## MoAlP (hexagonal)
Measured results
unit cell: c = 6.64 Å

## SnS (herzenbergite, GeS type)
Measured results
unit cell: a = 4.328 Å, b = 11.19 Å, c = 3.978 Å

## Hg5In2Te8 (F-43m, sphalerite type)
Measured results
unit cell: a = 6.33 Å

## La (P63/mmc, α, 293 K)
Measured results
unit cell: a = 3.76 Å, c = 12.143 Å

## Rh2FeSn (tetragonally distorted L2_1, c/a=1.180, 298 K)
Measured results
unit cell: a = 5.85 Å

## CaFe0.5Sb0.5O3 (orthorhombic perovskite)
Measured results
unit cell: a = 5.54 Å, b = 5.47 Å, c = 7.74 Å

## Li8(HPO4)(BePO4)6(H2O) (P31c, losod type, 298 K)
Measured results
unit cell: a = 11.504 Å, c = 9.273 Å

## AgGaSe2
Measured results
unit cell: c = 10.88 Å

## YbNi4Au (F-43m, powder, MgSnCu4 type)
Measured results
unit cell: a = 6.969 Å

## Cd4GeS6 (monoclinic)
Measured results
unit cell: c = 12.378 Å

## Pm2O3 (P-3m1, A-form (hexagonal))
Measured results
unit cell: a = 3.81 Å

## Ti2TlC (P63/mmc, Cr2AlC type (H-phase))
Measured results
unit cell: a = 3.158 Å, c = 13.98 Å

## Cs(UO2)(NO3)3 (R-3c)
Measured results
unit cell: a = 9.64 Å, c = 19.51 Å

## BaTiO3 (cubic, above 120 C)
Measured results
unit cell: a = 4.01 Å

## Th2Zn17 (hexagonal)
Measured results
unit cell: a = 9.03 Å, c = 13.2 Å

## Ga4Sb2S3Se4 (monoclinic)
Measured results
unit cell: a = 13.3 Å, b = 4.04 Å, c = 16.3 Å

## KBr (Fm-3m, NaCl structure)
Measured results
unit cell: a = 6.578 Å

## LaH2 (fcc)
Measured results
unit cell: a = 5.669 Å

## Na3AsS4(H2O)8 (monoclinic)
Measured results
unit cell: a = 13.71 Å, b = 12.68 Å, c = 8.69 Å

## NiO (Fm-3m, NaCl type, defective or distorted structure)
Measured results
unit cell: a = 4.168 Å

## TbH3
Measured results
unit cell: a = 3.7 Å, c = 6.658 Å

## BaTi0.98Ce0.02O3 (Pm-3m, ceramic, cubic perovskite)
Measured results
unit cell: a = 4.008 Å

## BaMn10O20(H2O)3 (psilomelane)
Measured results
unit cell: a = 9.56 Å, b = 2.88 Å, c = 13.85 Å

## BP (F-43m, zinc blende)
Measured results
unit cell: a = 4.55 Å